- SiO2 (coesite, 298 K): elastic constant C46 (measured) 9.9 GPa